## Si (donor, common value for P, As and Sb, for Sb)
Measured results
defect level below the conduction band: 0.04 eV

## Ca3Si2O7 (2+ ground state, optical photoionization threshold, approximate, for Eu)
Measured results
defect level below the conduction band: 2.9 eV

## Ge (donor, singlet ground state, for As)
Measured results
defect level below the conduction band: 0.0145 eV

## GaAs (deep donor, one of two levels, for O)
Measured results
defect level below the conduction band: 1.2 eV

## SiC (6H, donor, for P)
Measured results
defect level below the conduction band: 0.085 eV

## AgCl (donor E', thermal activation energy, chalcogenide ion presumed on halide site, for Se)
Measured results
defect level below the conduction band: 0.08 eV

## Si (for Au)
Measured results
defect level below the conduction band: 0.54 eV

## Ge (donor or acceptor, for Ni)
Measured results
defect level below the conduction band: 0.3 eV